Experimental results

- KF (140 K): density (experimental) 2.5618 g/cm³
- ThSi2 (tetragonal): density (experimental) 7.908 g/cm³
- (Na2O)0.15(B2O3)0.85 (amorphous, annealed glass, batch composition): density (experimental) 2.116 g/cm³
- AgBr (bromargyrite, X-ray density): density (experimental) 6.4772 g/cm³
- Mg0.2Fe0.8SiO3 (orthorhombic pyroxene (eulite)): density (experimental) 3.8 g/cm³
- Ni2SiO4 (Pnma, olivine, 298 K): density (experimental) 4.917 g/cm³
- Ga (pseudotetragonal, 293 K): density (experimental) 5.907 g/cm³
- Co (HCP): density (experimental) 8.832 g/cm³